Measured properties

Task: give the experimental result for PbS (Fm-3m, film, rock-salt, p-type evaporated polycrystalline film, surface not stated as cleaned).
Answer: work function 4.6 eV